Experimental results

formula	melting point (measured) [°C]
W2C (hexagonal)	2857
NH4HF2 (orthorhombic)	126.1
CsNO3 (hexagonal, melt decomposes)	414
Fe2B (I4/mcm, CuAl2 type)	1400